When HfSi (FeB type) is measured, the unit cell is a = 6.855 Å, b = 3.753 Å, c = 5.191 Å.
Researchers measured SrSO4 (celestine) and found that its unit cell is a = 8.37 Å, b = 5.35 Å, c = 6.87 Å.
When Na0.75WO3 (Im-3m, cubic tungsten bronze) is measured, the unit cell is a = 7.72 Å.
Researchers measured NiSb2O6 (P42/mnm, trirutile) and found that its unit cell is a = 4.641 Å, c = 9.219 Å.